Reported measurements

formula, source, linear thermal expansion coefficient [10⁻⁶/K]
Sb2O3 (313 K), experimental, 20
"Cu (polycrystal, electrolytic copper, 300 K)", experimental, 17
"Pu (δ' (tetragonal), mean over axes, 723 to 752 K)", experimental, -58
"SiC (ceramic, commercial dense grade Ceralloy 146A, 293 to 1273 K)", experimental, 5.1